Values from experiment

Researchers measured LiNbO3 (clamped, Curie temperature 1165 C, in the basal plane) and found that its static permittivity is 44.3.
When GaAs (F-43m, zincblende) is measured, the static permittivity is 13.5.
Researchers measured Ba3ZnTa2O9 (ceramic, complex perovskite, microwave frequency, cation ordered) and found that its static permittivity is 30.
Researchers measured Ba0.2Sr0.8La4Ti4O15 (ceramic, microwave) and found that its static permittivity is 46.1.
When Al2O3 (film, at 1 kHz, evaporated) is measured, the static permittivity is 9.
Researchers measured Ca5Ta2Ti0.6Hf0.4O12 (ceramic, complex perovskite, at microwave frequency (about 4 GHz)) and found that its static permittivity is 34.
When Pb(Cd0.075W0.075Ti0.45Zr0.40)O3 (ceramic, perovskite, with 2.0 wt% Sb2O3 added, piezoelectric ceramic) is measured, the static permittivity is 1381.
Researchers measured Al2O3 (sapphire) and found that its static permittivity is 10.
Researchers measured Al2O3 (ceramic, 99.5% alumina, at 1 GHz, 298 K) and found that its static permittivity is 9.4.
Researchers measured Bi1.5ZnNb1.5O7 (ceramic, at 2.9 GHz) and found that its static permittivity is 150.
Researchers measured CaCu3Ti3.8Cr0.2O12 (perovskite type, measurement frequency not stated; may include extrinsic barrier-layer contribution) and found that its static permittivity is 88.
When Pb0.9(La0.5Fe0.5)0.1(Zr0.65Ti0.35)0.975O3 (at 10 kHz, 298 K) is measured, the static permittivity is 1008.
Researchers measured Mg3B7O13Cl (boracite, component 11, at 500 kHz, 298 K) and found that its static permittivity is 14.1.
When MgGa2O4 (Fd-3m, spinel) is measured, the static permittivity is 11.7.
When MgAl2O4 (ceramic, spinel) is measured, the static permittivity is 8.
When SmTiTaO6 (ceramic, aeschynite, at microwave frequency) is measured, the static permittivity is 41.8.
Researchers measured ZnTe and found that its static permittivity is 10.38.
When LaAlO3 (ceramic, at 8 GHz, 96% dense, 300 K) is measured, the static permittivity is 21.
Researchers measured La3Ga5.5Nb0.5O14 (Ca3Ga2Ge4O14 type, in the basal plane) and found that its static permittivity is 20.7.
When BaTe4O9 (ceramic, monoclinic, microwave) is measured, the static permittivity is 17.5.
When Pb0.76Ca0.24TiO3 (ceramic, along polarisation direction) is measured, the static permittivity is 220.
When HfO2 (amorphous, film, 24 nm thick ALD film, approximate) is measured, the static permittivity is 15.
Researchers measured Al2O3 (ceramic, 99.5% alumina substrate) and found that its static permittivity is 10.
Researchers measured AgBr (face centered cubic) and found that its static permittivity is 13.1.
When ZnO (film, effective value for high-frequency thickness-mode transducer, along c) is measured, the static permittivity is 8.84.
Researchers measured C (Fd-3m, diamond, 298 K) and found that its static permittivity is 5.9.
When H2 (solid, parahydrogen, at triple point, 13.803 K) is measured, the static permittivity is 1.286.
When TiO2 (P42/mnm, rutile, in the basal plane) is measured, the static permittivity is 87.5.
When GeO2 (film, wet anodic oxide on Ge) is measured, the static permittivity is 6.4.
When KH2PO4 (KDP, unclamped, along c) is measured, the static permittivity is 21.
When Na2HAsO4(H2O)12 (monoclinic, second principal value) is measured, the static permittivity is 5.91.
When RbI (290 K) is measured, the static permittivity is 4.91.